Measured properties

## Al (typical rounded value)
Experimental results
Young's modulus: 70 GPa

## C (amorphous, film, diamond-like carbon, sputtered at room temperature, 100 W, on Al)
Experimental results
Young's modulus: 51.3 GPa

## Al2O3 (ceramic, 99.5% alumina, about 200 C, 473 K)
Experimental results
Young's modulus: 400 GPa

## MgO ((100) face)
Experimental results
Young's modulus: 250 GPa

## SiC
Experimental results
Young's modulus: 457 GPa

## W (bcc, 298 K)
Experimental results
Young's modulus: 386 GPa

## Ni0.44Fe0.56 (45 Ni : 55 Fe, taken as weight percent)
Experimental results
Young's modulus: 140 GPa

## SiC (ceramic, sintered, typical grade, 298 K)
Experimental results
Young's modulus: 400 GPa

## SiO2 (amorphous)
Experimental results
Young's modulus: 72.2 GPa

## Be (thin rod)
Experimental results
Young's modulus: 308 GPa

## TiC (Fm-3m, rocksalt)
Experimental results
Young's modulus: 430 GPa

## Cu (electrolytic tough pitch copper, 298 K)
Experimental results
Young's modulus: 115 GPa

## BeO (ceramic, 99.5% purity)
Experimental results
Young's modulus: 345 GPa

## SiC (F-43m, film, 3C, polished, 298 K)
Experimental results
Young's modulus: 395 GPa

## Be3Al2Si6O18 (beryl, along 45 deg to c)
Experimental results
Young's modulus: 176.1 GPa

## Y2O3 (polycrystal, 293 K)
Experimental results
Young's modulus: 181.1 GPa

## Al2O3 (ceramic, 99.5% pure, dense)
Experimental results
Young's modulus: 350 GPa

## Bi (in tension)
Experimental results
Young's modulus: 32 GPa

## Si (typical value)
Experimental results
Young's modulus: 160 GPa

## NaCl (polycrystal, compacted fine pure powder, 298 K)
Experimental results
Young's modulus: 36.91 GPa

## NaF (polycrystal, cubic, polycrystal average from single-crystal data, 293 K)
Experimental results
Young's modulus: 77 GPa

## Fe72Al5Ga2P10C6B4Si1 (amorphous, bulk metallic glass)
Experimental results
Young's modulus: 150 GPa

## ZrO2 (polycrystal, tetragonal, undoped, nanocrystalline)
Experimental results
Young's modulus: 220 GPa

## Cu (fcc, 298 K)
Experimental results
Young's modulus: 117.5 GPa

## Al2O3 (ceramic, engineering ceramic)
Experimental results
Young's modulus: 350 GPa

## Zr75Cu19Al6 (amorphous, film)
Experimental results
Young's modulus: 93.5 GPa

## Al6Si2O13 (273 to 373 K)
Experimental results
Young's modulus: 250 GPa

## Tl (P63/mmc, hcp)
Experimental results
Young's modulus: 8.27 GPa

## Si3N4 (ceramic, indicative value, varies with processing and porosity)
Experimental results
Young's modulus: 310 GPa

## Mo2C (β, hexagonal)
Experimental results
Young's modulus: 533 GPa

## TaBe12 (tetragonal, 1783 K)
Experimental results
Young's modulus: 68.9 GPa

## Nb3Sn (Pm-3n, polycrystal, A15, bronze-processed layer on Nb core, deduced from composite reed, 1-2 at.% Cu, slightly Sn-poor, 298 K)
Experimental results
Young's modulus: 130 GPa